Measured properties

composition & method & magnetic anisotropy constant [MJ/m³] \\
\hline
YFe10.5V1.5N (I4/mmm, ThMn12 type, 298 K) & experiment & 0.7 \\
Ni49.8Mn28.5Ga21.7 (5M martensite, uniaxial Ku) & experiment & 0.15 \\
Gd2Co14B (4.2 K) & experiment & -1.27 \\
Fe0.25Co0.25Ni0.5 (K1, 293 K) & experiment & 0.0004 \\
Co0.8Fe2.2O4 (cubic ferrite, aged 3 days at 150 C, 77 K) & experiment & 0.44 \\
CuFe2O4 (spinel, depends on cooling rate) & experiment & -0.0063 \\
Co (hexagonal, 493 K) & experiment & 0.08 \\
SrFe12O19 (P63/mmc, magnetoplumbite (M-type), K1, uniaxial, easy axis c, 293 K) & experiment & 0.35 \\
CoFe2O4 (bulk value) & experiment & 0.2 \\
Co3Pt (uniaxial Ku, 300 K) & experiment & 2 \\
Y3Fe5O12 (garnet, 300 K) & experiment & -0.00067 \\
Fe0.35Ni0.65 (K1; composition in %, 293 K) & experiment & 0.0015 \\
CoPt (P4/mmm, L1_0, 298 K) & experiment & 4.9 \\
Fe (cubic, K1, 298 K) & experiment & 0.0481 \\
Ni0.80Fe0.20 (Fm-3m, fcc (A1), K1, approximate) & experiment & -0.001 \\
MnFe2O4 (Fd-3m, spinel, K1, 293 K) & experiment & -0.0034 \\